Experimental results

## Ca (293 K)
Measured results
resistivity: 3.35 μΩ cm

## Fe (273 K)
Measured results
resistivity: 9 μΩ cm

## Ta (polycrystal, 78.2 K)
Measured results
resistivity: 2.5 μΩ cm

## Os (residual resistivity subtracted, 150 K)
Measured results
resistivity: 3.85 μΩ cm

## Hg (solid, along c, 85.65 K)
Measured results
resistivity: 5.57 μΩ cm

## Al (conductor-grade standard value, 293 K)
Measured results
resistivity: 2.828 μΩ cm

## Pb2Ru2O7 (Fd-3m, pyrochlore, nominal, oxygen content 7-x, 300 K)
Measured results
resistivity: 500 μΩ cm

## Er (273 K)
Measured results
resistivity: 79 μΩ cm

## PtSi (film, formed by reacting metal on polysilicon)
Measured results
resistivity: 31 μΩ cm

## Pt (listed as dc conductivity, 298 K)
Measured results
resistivity: 10.5 μΩ cm

## Pu (α, value at 4 K subtracted, 300 K)
Measured results
resistivity: 138 μΩ cm

## Au (ideal (phonon) part, residual subtracted, 185 K)
Measured results
resistivity: 1.32 μΩ cm

## TiN (298 K)
Measured results
resistivity: 25 μΩ cm

## Cd (residual resistivity subtracted, 200 K)
Measured results
resistivity: 4.9 μΩ cm

## VC0.82 (cubic, 298 K)
Measured results
resistivity: 102 μΩ cm

## W (average value for heating conductor, 773 K)
Measured results
resistivity: 18.2 μΩ cm

## Ca (printed as conductivity, 298 K)
Measured results
resistivity: 3.16 μΩ cm

## Ag0.855Cd0.145 (nominal composition, converted from wt%)
Measured results
resistivity: 4.93 μΩ cm

## In (293 K)
Measured results
resistivity: 9 μΩ cm

## Ni (800 K)
Measured results
resistivity: 34.8 μΩ cm

## ZrGe2
Measured results
resistivity: 41.5 μΩ cm

## Cu0.508Au0.492 (alloy, composition converted from wt%, 100 K)
Measured results
resistivity: 12.59 μΩ cm

## Zr
Measured results
resistivity: 46.6 μΩ cm

## Dy (298 K)
Measured results
resistivity: 92.6 μΩ cm

## Ni (high purity, given as conductivity, 300 K)
Measured results
resistivity: 6.85 μΩ cm

## Pu (β, 420 K)
Measured results
resistivity: 108.5 μΩ cm

## Au (293 K)
Measured results
resistivity: 2.25 μΩ cm

## Al0.0232Cu0.9768 (400 K)
Measured results
resistivity: 5.37 μΩ cm

## TiN (ceramic, 3203 K)
Measured results
resistivity: 340 μΩ cm

## TiB2
Measured results
resistivity: 14.1 μΩ cm

## Cu (commercial high-conductivity copper)
Measured results
resistivity: 1.8 μΩ cm

## Lu (at standard temperature, along a)
Measured results
resistivity: 75.6 μΩ cm